Values from experiment

- BaTiO3 (along c): static permittivity (measured) 56
- LiNbO3 (clamped (constant strain), along c): static permittivity (measured) 23.7
- Al2O3 (ceramic, antenna substrate material): static permittivity (measured) 9.4
- NaCl: static permittivity (measured) 5.8
- Y3Fe5O12 (Ia-3d, garnet, approximate value): static permittivity (measured) 17
- AgBr (table mostly at 300 K): static permittivity (measured) 13.1
- Zr0.8Sn0.2TiO4 (ceramic, at 10 GHz, alkoxide route, sintered at 1600 C): static permittivity (measured) 40
- H2O (P63/mmc, ice Ih, 213 K): static permittivity (measured) 119.5
- Sb2Se3 (low-frequency, along c, 298 K): static permittivity (measured) 133
- LiF (Fm-3m, NaCl type): static permittivity (measured) 9.01
- BaTiO3 (unclamped, dc, along c): static permittivity (measured) 150
- Ba0.75Bi8.32Ti7O27 (BiT-BBTi superlattice-structured layered perovskite, at 1 MHz, along c, 298 K): static permittivity (measured) 195
- SnS (orthorhombic): static permittivity (measured) 32
- GeS (along a, 298 K): static permittivity (measured) 25.1
- MnFe2O4 (polycrystal, 298 K): static permittivity (measured) 9.3
- InAs (at high frequency): static permittivity (measured) 14.6